{"formula": "ThO2 (fcc)", "source": "experimental", "density [g/cm³]": 10}
{"formula": "AlF3 (R32, hexagonal, calculated from crystal structure)", "source": "experimental", "density [g/cm³]": 3.197}
{"formula": "Li (293 K)", "source": "experimental", "density [g/cm³]": 0.5}
{"formula": "WB (δ, tetragonal)", "source": "experimental", "density [g/cm³]": 16}
{"formula": "UO2CO3(H2O) (blatonite, from X-ray cell)", "source": "experimental", "density [g/cm³]": 4.02}